Measured properties

Ca(IO3)2(H2O) (brüggenite) by measurement -> monoclinic angle β 95.25 °
SiO2 (coesite, 298 K) by measurement -> monoclinic angle β 120 °
SmTaO4 by measurement -> monoclinic angle β 95.74 °
(UO2)(HSeO3)2(H2O) (A2/a setting) by measurement -> monoclinic angle β 82.35 °